## GaP (F-43m, 1e+19 carriers per cm³, zincblende, 300 K)
Lab-measured results
electron mobility: 95 cm²/(V s)

## CdSe (P63mc, wurtzite)
Lab-measured results
electron mobility: 500 cm²/(V s)

## Pb0.78Sn0.22Te (film, 1.3e+14 carriers per cm³, n-type, In-doped epitaxial layer, Hall, 77 K)
Lab-measured results
electron mobility: 2400 cm²/(V s)

## Ge (typical value, low doping, 300 K)
Lab-measured results
electron mobility: 3900 cm²/(V s)

## CdS (film, 1.5e+19 carriers per cm³, Cl-doped, H2-annealed 200 C 60 min, Hall, 298 K)
Lab-measured results
electron mobility: 9.3 cm²/(V s)

## SnO2 (film, 1.2e+20 carriers per cm³, F-doped, sprayed coating, DC electrical, 298 K)
Lab-measured results
electron mobility: 23.4 cm²/(V s)

## SnO2 (film, 3.2e+20 carriers per cm³, F-doped, sprayed on glass at 600 C)
Lab-measured results
electron mobility: 35 cm²/(V s)

## C (Fd-3m, diamond, natural diamond, low field, drift, 298 K)
Lab-measured results
electron mobility: 2400 cm²/(V s)

## Ga (Hall mobility, conductivity times Hall coefficient, Hall)
Lab-measured results
electron mobility: 3.6 cm²/(V s)

## Cu (Hall mobility, conductivity times Hall constant, Hall)
Lab-measured results
electron mobility: 35 cm²/(V s)

## CdS (7.5e+16 carriers per cm³, n-type, compensated, Hall, 300 K)
Lab-measured results
electron mobility: 245 cm²/(V s)

## Si (film, n-type epitaxial film, 6 ohm cm, Hall, 298 K)
Lab-measured results
electron mobility: 1500 cm²/(V s)

## GaAs (approximate value, 298 K)
Lab-measured results
electron mobility: 8000 cm²/(V s)

## InP (F-43m, 1e+17 carriers per cm³, zincblende, approximate, doping about 1e17 cm-3, 300 K)
Lab-measured results
electron mobility: 3200 cm²/(V s)

## Si (Fd-3m, diamond cubic, mean bulk value, 300 K)
Lab-measured results
electron mobility: 1439 cm²/(V s)

## Sn (Fd-3m, grey tin, diamond, light electrons, Hall, 100 K)
Lab-measured results
electron mobility: 120000 cm²/(V s)